When ICl (β, metastable modification) is measured, the melting point is 14 °C. Researchers measured TlAlF4 and found that its melting point is 586 °C. Researchers measured AlCl3 (at 5.2 atm) and found that its melting point is 194 °C. Researchers measured Ba2MnCl6 (incongruent) and found that its melting point is 581 °C. When NiAs (nickeline) is measured, the melting point is 968 °C. Researchers measured Pb8O7Br2 and found that its melting point is 741 °C. When TiN is measured, the melting point is 3000 °C. Researchers measured CaAl2O4 (approximate) and found that its melting point is 1600 °C. Researchers measured NOSO3F and found that its melting point is 140 °C. When PbS (galena) is measured, the melting point is 1110 °C. When Cu3Sb is measured, the melting point is 687 °C. Researchers measured TiO (cubic) and found that its melting point is 1720 °C. Researchers measured KHSi2O5 (orthorhombic) and found that its melting point is 515 °C. When Na4P2O7(H2O)10 (C2/c, incongruent, anhydrous salt forms above 79 C) is measured, the melting point is 80 °C. When CuInTe2 (grown with slight In excess) is measured, the melting point is 788 °C. Researchers measured As2S2 (congruent) and found that its melting point is 321 °C. When PtSb2 (congruent) is measured, the melting point is 1220 °C. Researchers measured GaSb and found that its melting point is 712 °C. Researchers measured Ag2FeSiS4 (monoclinic, incongruent) and found that its melting point is 860 °C. Researchers measured RbSn2Br5 (congruent) and found that its melting point is 292 °C. Researchers measured KIBr2 (orthorhombic) and found that its melting point is 60 °C. Researchers measured BaTi3O7 and found that its melting point is 1360 °C. When W (rounded to nearest 100 °C) is measured, the melting point is 3400 °C. Researchers measured NH4AlBr4 and found that its melting point is 232 °C.